Laboratory data

[measured] Cr2S3 (2p3/2, for Cr): core-level binding energy = 575 eV
[measured] Ca (3p3/2, for Ca): core-level binding energy = 25.4 eV